Eu1.0Tm2.0Fe5O12 (Ia-3d, film, garnet, 4piMs of bubble material) was studied experimentally, and its saturation magnetisation equals 0.138 T. Ba4Co2Fe36O60 (U-type, 298 K) was studied experimentally, and its saturation magnetisation equals 0.3624 T. Co (0 K) was studied experimentally, and its saturation magnetisation equals 1.8 T. CoFe2O4 (inverse spinel, 298 K) was studied experimentally, and its saturation magnetisation equals 0.5 T. As measured, Sr2FeMoO6 (298 K) is found to have a saturation magnetisation of 0.25 T. As measured, Eu0.7Y2.3Ga1.2Fe3.8O12 (film, garnet, approximate value, LPE-grown film) is found to have a saturation magnetisation of 0.01 T. As measured, La5Co19 is found to have a saturation magnetisation of 0.625 T. CdCr2Se4 (extrapolated to 0 K, 0 K) was studied experimentally, and its saturation magnetisation equals 0.45 T. Ni (293 K) was studied experimentally, and its saturation magnetisation equals 0.6083 T. Y1.03Gd1.29Yb0.68Fe4.3Al0.7O12 (film, garnet) was studied experimentally, and its saturation magnetisation equals 0.0175 T. Fe (Im-3m, bcc, 0 K) was studied experimentally, and its saturation magnetisation equals 2.2 T. Ni (99% purity, annealed) was studied experimentally, and its saturation magnetisation equals 0.61 T.